Laboratory data

[experimental] Se (amorphous, glassy, 298 K): formation enthalpy = 1.2 kcal/mol
[experimental] P (red, relative to white phosphorus, 298 K): formation enthalpy = -4.15 kcal/mol